{"formula": "MgO (approximate value, 773 K)", "source": "experimental", "volume thermal expansion coefficient [10⁻⁶/K]": 39}
{"formula": "CaO (600 K)", "source": "experimental", "volume thermal expansion coefficient [10⁻⁶/K]": 38.1}
{"formula": "NiF2 (P42/mnm, rutile, 298 K)", "source": "experimental", "volume thermal expansion coefficient [10⁻⁶/K]": 23.4}
{"formula": "SiO2 (P42/mnm, stishovite, 298 K)", "source": "experimental", "volume thermal expansion coefficient [10⁻⁶/K]": 14}
{"formula": "MgSiO3 (perovskite, 298 K)", "source": "experimental", "volume thermal expansion coefficient [10⁻⁶/K]": 18}
{"formula": "C (diamond, 300 K)", "source": "experimental", "volume thermal expansion coefficient [10⁻⁶/K]": 3.2}
{"formula": "Zr (solid at melting point, 2128 K)", "source": "experimental", "volume thermal expansion coefficient [10⁻⁶/K]": 44.9}
{"formula": "CaO (from fit to measured volumes, 1292 K)", "source": "experimental", "volume thermal expansion coefficient [10⁻⁶/K]": 46.4}